Reported measurements

NH4Cl (Fm-3m, NaCl type, 523 K) was studied experimentally, and its unit cell equals a = 6.52 Å.
As measured, BeNi (Pm-3m, CsCl type) is found to have a unit cell of a = 2.616 Å.
As measured, Mn3Si (Fm-3m, powder, DO3) is found to have a unit cell of a = 5.728 Å.
As measured, Zn0.98Ni0.01V0.01O (P63mc, powder, wurtzite) is found to have a unit cell of c = 5.205 Å.